Values from experiment

[experimental] BaNi3(OH)2(VO4)2: monoclinic angle β = 117.01 °
[experimental] PbZr0.52Ti0.48O3 (ceramic, monoclinic): monoclinic angle β = 90.5 °
[experimental] Na2Zn(SO4)2(H2O)4 (changoite, slightly deuterated): monoclinic angle β = 100.25 °
[experimental] CaZn2(PO4)2(H2O)2 (parascholzite): monoclinic angle β = 106.45 °
[experimental] Ca4Mg(AsB6O11(OH)6)2(H2O)14 (teruggite): monoclinic angle β = 99.33 °
[experimental] Co4Cs7Se8 (Cs7Fe4Te8 type): monoclinic angle β = 117.76 °
[experimental] Na2CO3 (powder, β, 758 K): monoclinic angle β = 90.69 °
[experimental] Li4B2O5 (β, 153 K): monoclinic angle β = 93.562 °